How wide is the band gap in Ga0.75In0.25Sb? It's 0.5 eV.

Cerium antimonide (CeSb) has no band gap: it is a metal.

Going from U3Ni3Sb4 to cesium antimonide, the band gap rises from 0.27 eV to 1.6 eV.